compound, source, melting point [K]
"CoAl2O4 (cubic, approximate)", experimental, 2240
TiO2, experimental, 2100
FeS (hexagonal), experimental, 1460
HoZn2 (orthorhombic), experimental, 1330
SbCl5 (hexagonal), experimental, 276
Cr1.7P (hexagonal), experimental, 1790
Se (trigonal), experimental, 494
Hf (marked uncertain), experimental, 2500
Dy, experimental, 1670
Ce, experimental, 1070
CsBF4, experimental, 828
FeCs2P3O10, experimental, 1250
LaI3 (PuBr3 type), experimental, 1050
YPO4, experimental, 2250
WC, experimental, 3170
"Fe2Zr (Fd-3m, MgCu2 type, congruent)", experimental, 1920
P3N3Br6 (cyclic trimer), experimental, 465
NiRb(PO3)3 (incongruent), experimental, 1140
O2 (solid), experimental, 54
MoV, experimental, 2620
ZnS (sublimes before melting at normal pressure), experimental, 1990
CuAlTe2, experimental, 1160
SnI4 (cubic), experimental, 418
"Se (α-monoclinic, approximate, metastable form)", experimental, 417
"CaWO4 (I41/a, scheelite)", experimental, 1850
CuBr, experimental, 777
TiC, experimental, 3410
"Al2O3 (ceramic, 99.2% Al2O3, 0.6% SiO2)", experimental, 2320
Xe (solid), experimental, 161
"VN (cubic, uncertain owing to nitrogen loss)", experimental, 2450
SiS (approximate), experimental, 1170
MgSiO3 (enstatite), experimental, 1830